Values from experiment

| formula | bulk modulus [GPa], measured |
|---|---|
| Al2O3 (R-3c, ceramic, corundum, 99.9% pure, 15-45 um grains) | 234 |
| MgSiO3 (Pnma, perovskite) | 247 |
| Li (average of several measurements, 295 K) | 11.43 |
| Mg (298 K) | 32 |